Reported measurements

By experiment, one obtains for AgGaSe2 (I-42d, chalcopyrite, 300 K) a pressure slope of the gap of 53 meV/GPa.
Measurements on Ge yield a pressure slope of the gap of 50 meV/GPa.
By experiment, one obtains for Ga0.5In0.5P (film, disordered epilayer (sample D), linear term of quadratic fit, photoluminescence, 298 K) a pressure slope of the gap of 92 meV/GPa.
Measurements on GaAs (direct) yield a pressure slope of the gap of 113 meV/GPa.
Measurements on ZnSe (linear coefficient) yield a pressure slope of the gap of 71.7 meV/GPa.
By experiment, one obtains for PbS (conduction minimum at L) a pressure slope of the gap of -91.5 meV/GPa.
By experiment, one obtains for GaAs (direct, zone-centre minimum) a pressure slope of the gap of 125 meV/GPa.
By experiment, one obtains for EuS (Fm-3m, cubic, 4f-5d transition, optical absorption) a pressure slope of the gap of -79 meV/GPa.
By experiment, one obtains for As2Se3 (amorphous, optical gap, hydrostatic, 298 K) a pressure slope of the gap of -76 meV/GPa.
By experiment, one obtains for CdS (P63mc, wurtzite, bulk, direct gap) a pressure slope of the gap of 50 meV/GPa.
Measurements on GaAs (direct gap, hydrostatic coefficient from [111] stress, piezoelectroreflectance) yield a pressure slope of the gap of 120 meV/GPa.
By experiment, one obtains for InSb (direct gap) a pressure slope of the gap of 165 meV/GPa.